Reported measurements

Experiments find that Si (approximate, abrupt junction, impurity concentration 4e15 cm-3) has a breakdown field of 0.35 MV/cm.
Experiment gives KBr (rms optical field, 30 ps laser pulses, bulk) a breakdown field of 5.33 MV/cm.